Measured properties

Experiment gives GaP (F-43m, zincblende, 300 K) a band gap of 2.2 eV.
Experiments find that Al2O3 (film, PEALD, XPS) has a band gap of 6.7 eV.
Experiment gives CdGa2S4 (I-4, thiogallate, indirect, optical, 300 K) a band gap of 3.05 eV.
Experiment gives Bi2O3 (direct, 300 K) a band gap of 2.8 eV.
Experiments find that Sb2Se3 (Pnma, orthorhombic) has a band gap of 1.1 eV.
Experiment gives GeTe (amorphous) a band gap of 0.8 eV.
Experiment gives Li2In2SiSe6 (monoclinic) a band gap of 2.54 eV.
Experiment gives Cr2O3 (film, anodic passive film on the metal) a band gap of 3.5 eV.
Experiment gives Sn2SbS2I3 (orthorhombic) a band gap of 1.65 eV.
Experiments find that SiC (P63mc, 4H, approximate value) has a band gap of 3.3 eV.
Experiments find that CuInSe2 (electroreflectance, 77 K) has a band gap of 1.01 eV.
Experiment gives GaAs (77 K) a band gap of 1.52 eV.